In the laboratory, TlF3 (293 K) shows a density of 8.7 g/cm³. According to lab measurements, Fe2SiO4 (fayalite, specific gravity) has a density of 4.39 g/cm³. In the laboratory, Be3Al2Si6O18 (beryl, given as specific gravity) shows a density of 2.7 g/cm³. According to lab measurements, Ge0.3Na0.7Sb0.7Te1.7 (cubic, X-ray density, metastable, quenched) has a density of 5.42 g/cm³. In the laboratory, NiAs (niccolite, hexagonal, 273 K) shows a density of 7.57 g/cm³. According to lab measurements, EuO (Fm-3m, halite) has a density of 8.25 g/cm³. In the laboratory, Co2Al9 shows a density of 3.572 g/cm³. In the laboratory, Fe2SiO4 (orthorhombic, 298 K) shows a density of 4.3 g/cm³. According to lab measurements, HfSiO4 (I41/amd, hafnon, zircon type, from X-ray cell) has a density of 6.976 g/cm³. According to lab measurements, CsHgNdSe3 (orthorhombic, calculated from X-ray cell, 153 K) has a density of 6.219 g/cm³. In the laboratory, Ca3Cr2(SiO4)3 (Ia-3d, uvarovite garnet, natural mineral) shows a density of 3.77 g/cm³. According to lab measurements, Sb (at STP) has a density of 6.618 g/cm³. In the laboratory, Si2Te3 (hexagonal) shows a density of 4.53 g/cm³. In the laboratory, NiO (Fm-3m, halite structure, calculated from X-ray cell) shows a density of 6.806 g/cm³. According to lab measurements, Cd2(OH)2SO4 (C2/c, β) has a density of 4.56 g/cm³. According to lab measurements, Na3BN2 (monoclinic) has a density of 2.1 g/cm³. In the laboratory, K3Na(UO2)(CO3)3(H2O) (P-62c, grimselite) shows a density of 3.27 g/cm³. In the laboratory, Pb4(SO4)(CO3)2(OH)2 (leadhillite, printed as specific gravity) shows a density of 6.55 g/cm³. In the laboratory, Al2SiO5 (sillimanite, mean specific gravity of gem material) shows a density of 3.25 g/cm³. In the laboratory, ThSi2 (α, tetragonal, theoretical density) shows a density of 7.79 g/cm³. In the laboratory, Ru2B5 shows a density of 9.181 g/cm³. In the laboratory, H2O (ice I, smoothed from several diffraction studies, 273 K) shows a density of 0.9164 g/cm³. According to lab measurements, K2Ca4Al2Be4Si24O60(H2O) (milarite) has a density of 2.52 g/cm³. According to lab measurements, Si2BC3N (amorphous, sintered at 1100 C and 5 GPa) has a density of 2.83 g/cm³. In the laboratory, Al (Fm-3m, X-ray density) shows a density of 2.699 g/cm³. According to lab measurements, Mg2Al4Si5O18 (cordierite) has a density of 2.499 g/cm³. In the laboratory, SiO2 (P4232, melanophlogite, approximate) shows a density of 2.05 g/cm³. In the laboratory, Ca2Al3O6(OH)(H2O) (Cmce, X-ray density) shows a density of 2.74 g/cm³. In the laboratory, KNO3 (niter) shows a density of 2.105 g/cm³. According to lab measurements, MgSiO3 (Pnma, perovskite, from X-ray cell) has a density of 4.107 g/cm³. According to lab measurements, Al2O3 (R-3c, corundum, specific gravity) has a density of 4.02 g/cm³. According to lab measurements, Mg3AlN3 (hexagonal) has a density of 2.8 g/cm³.